Values from experiment

In the laboratory, NaCl (300 K) shows a static permittivity of 5.9165. In the laboratory, Al2SiO4F2 (topaz, colourless, along b) shows a static permittivity of 6.54. In the laboratory, Pb0.9Sn0.1Ti0.95Mn0.05O3 (ceramic, tetragonal perovskite, eps33 at constant stress, poled ceramic) shows a static permittivity of 141. According to lab measurements, Si3N4 (ceramic, at 1 MHz, typical value for ceramic, 298 K) has a static permittivity of 6.1. According to lab measurements, C (Fd-3m, diamond, at 1.6 MHz, natural, 299 K) has a static permittivity of 5.7. According to lab measurements, BaTiO3 (P4mm, tetragonal, constant stress, [111]-poled engineered domains, 6.5 um domain size, along [111]) has a static permittivity of 2441. According to lab measurements, CoO (100 Hz to 10 GHz, 298 K) has a static permittivity of 12.9. In the laboratory, GaAs (at photon energy equal to exciton binding energy) shows a static permittivity of 12.55. In the laboratory, Ga2O3 (β, along b, 298 K) shows a static permittivity of 11.2. According to lab measurements, (Mg0.95Co0.05)2TiO4 (ceramic, microwave frequency) has a static permittivity of 15.7. In the laboratory, Bi0.47Na0.47Ba0.06TiO3 (ceramic, Ce-doped, along poling axis, constant stress) shows a static permittivity of 914. According to lab measurements, PbTe (low-frequency limit) has a static permittivity of 380. In the laboratory, Na0.5K0.5NbO3 (constant stress, perpendicular to poling, along a) shows a static permittivity of 600. In the laboratory, HfO2 (film, at 100 Hz, ALD film on GaAs, uncertainty 2) shows a static permittivity of 15. According to lab measurements, H2O (ice, parallel-oriented crystals, from Curie-Weiss fit to data, in the basal plane, 233 K) has a static permittivity of 109.3. In the laboratory, Ba3MgTa2O9 (ceramic, microwave frequency, inverse microemulsion powder, sintered 1500 C) shows a static permittivity of 26. According to lab measurements, K0.399Na0.551Li0.05Nb0.95Sb0.05O3 (ceramic) has a static permittivity of 1412. According to lab measurements, Al2O3 (ceramic, 99.5% Al2O3 substrate, at 1 kHz) has a static permittivity of 9.9. According to lab measurements, Ba3ZnTa2O9 (ceramic, perovskite, 11.4 GHz, 1 mol% Mn added) has a static permittivity of 30. In the laboratory, Al2SiO4F2 (topaz, slowly varying field) shows a static permittivity of 6.56. In the laboratory, Al2O3 (film, α, aerosol-deposited at room temperature, nanocrystalline) shows a static permittivity of 9.8. According to lab measurements, NaCl (representative value, very low audio frequency, 298 K) has a static permittivity of 5.9. According to lab measurements, NaBa2Nb5O15 (tetragonal, along a, 298 K) has a static permittivity of 242. According to lab measurements, K0.5Na0.5NbO3 (at 10 kHz, 298 K) has a static permittivity of 240. According to lab measurements, As2Se3 (amorphous) has a static permittivity of 9. In the laboratory, Zn0.95Mg0.05TiO3 (ceramic, microwave frequency, sintered at 900 C) shows a static permittivity of 21. In the laboratory, NH4H2PO4 (constant stress, along c) shows a static permittivity of 15.4. In the laboratory, TiO2 (at 1 MHz, in the basal plane, 298 K) shows a static permittivity of 89. In the laboratory, RbHSO4 (eps11, at 100 kHz, along a, 298 K) shows a static permittivity of 7. According to lab measurements, InP (300 K) has a static permittivity of 12.3. In the laboratory, Sr0.25Ba0.75Nb2O6 (tungsten bronze, at 100 MHz, along c, 298 K) shows a static permittivity of 100. In the laboratory, ZnO (along a) shows a static permittivity of 7.7.